Q: What thermal conductivity has been measured for Au (Fm-3m, 200 K)?
A: 327 W/(m K).

Q: What thermal conductivity has been measured for Fe2V0.9W0.1Al (polycrystal, lattice part, 300 nm grains)?
A: 3.3 W/(m K).

Q: What thermal conductivity has been measured for Si (p-type, Au-doped, 77 K)?
A: 840 W/(m K).

Task: give the experimental result for Ru (100 K).
Answer: thermal conductivity 155 W/(m K)

Q: What thermal conductivity has been measured for Al2O3 (R-3c, ceramic, corundum, sintered corundum, 1173 K)?
A: 5.44 W/(m K).

Q: What thermal conductivity has been measured for Au0.504Ag0.496 (approximate, composition converted from wt%, 373 K)?
A: 89 W/(m K).

Task: give the experimental result for Bi2Te3 (3e+17 carriers per cm³, n-type, carriers at 77 K, 300 K).
Answer: thermal conductivity 2.9 W/(m K)

Task: give the experimental result for Ni (800 K).
Answer: thermal conductivity 67.6 W/(m K)

Task: give the experimental result for Sr0.9La0.1TiO3 (750 K).
Answer: thermal conductivity 3.2 W/(m K)

Q: What thermal conductivity has been measured for Al3Mg2 (polycrystal, β, lattice part, Wiedemann-Franz electronic part subtracted, 300 K)?
A: 22 W/(m K).

Q: What thermal conductivity has been measured for AgCl?
A: 1.17 W/(m K).

Q: What thermal conductivity has been measured for LiF (77 K)?
A: 150 W/(m K).

Q: What thermal conductivity has been measured for Ni (commercial vessel material)?
A: 85 W/(m K).

Q: What thermal conductivity has been measured for I (orthorhombic)?
A: 0.44 W/(m K).

Q: What thermal conductivity has been measured for Ir (total, at twice the Debye temperature)?
A: 140 W/(m K).

Q: What thermal conductivity has been measured for MgO (ceramic, 293 K)?
A: 46 W/(m K).